- Ir: heat capacity (measured) 25.99 J/(mol K)
- FeCO3 (298 K): heat capacity (measured) 82.06 J/(mol K)
- CaSiO3 (wollastonite, presumably 298 K): heat capacity (measured) 85.4 J/(mol K)
- Na2B4O7(H2O)10 (borax, 298 to 323 K): heat capacity (measured) 614.5 J/(mol K)
- Mg(NO3)2 (298 K): heat capacity (measured) 149.92 J/(mol K)
- As (α, 298 K): heat capacity (measured) 24.68 J/(mol K)
- H3PO4 (298 K): heat capacity (measured) 106 J/(mol K)
- Al2O3 (299 K): heat capacity (measured) 85.45 J/(mol K)
- Fe3O4 (magnetite, 298 K): heat capacity (measured) 150.3 J/(mol K)
- Pt (298.15 K): heat capacity (measured) 25.69 J/(mol K)
- Al (Fm-3m, fcc): heat capacity (measured) 24.8 J/(mol K)
- YCl3 (298 K): heat capacity (measured) 92 J/(mol K)
- Fe3O4 (298 K): heat capacity (measured) 151 J/(mol K)
- Be3Al2Si6O18 (beryl, 298 K): heat capacity (measured) 417 J/(mol K)
- Ca (fcc, 293 K): heat capacity (measured) 25.1 J/(mol K)
- Fe (approximate value, 294 K): heat capacity (measured) 25.7 J/(mol K)
- Mg(OH)2: heat capacity (measured) 76.5 J/(mol K)
- KCl (Fm-3m, sylvite, 298 K): heat capacity (measured) 51 J/(mol K)
- Ag2CrO4 (Pnma, orthorhombic, 298.15 K): heat capacity (measured) 142.1 J/(mol K)
- Nd (298.15 K): heat capacity (measured) 27.42 J/(mol K)
- Mg (hcp, 293 K): heat capacity (measured) 24.9 J/(mol K)
- CaSO4(H2O)2 (gypsum, 298 K): heat capacity (measured) 186.18 J/(mol K)
- Fe (Im-3m): heat capacity (measured) 24.92 J/(mol K)
- CdSe (300 K): heat capacity (measured) 49.8 J/(mol K)
- Si3N4 (α, 298.15 K): heat capacity (measured) 99.5 J/(mol K)
- Pt (mean over range, 273 to 373 K): heat capacity (measured) 26.12 J/(mol K)
- Al (EC (electrical conductor) grade): heat capacity (measured) 26 J/(mol K)
- Si (crystalline, 300 K): heat capacity (measured) 19.9 J/(mol K)
- CaO (293 K): heat capacity (measured) 44 J/(mol K)
- MgNi2 (mean over 17-100 C, 290 to 373 K): heat capacity (measured) 74.4 J/(mol K)
- La (298 K): heat capacity (measured) 27.3 J/(mol K)
- Cs (300 K): heat capacity (measured) 32.6 J/(mol K)